MgAl2O4 (Fd-3m, spinel) was studied experimentally, and its elastic constant C44 equals 156 GPa. As measured, Al is found to have an elastic constant C44 of 31 GPa. Ni (fcc) was studied experimentally, and its elastic constant C44 equals 122 GPa. Th (Fm-3m, α, fcc, 300 K) was studied experimentally, and its elastic constant C44 equals 46 GPa.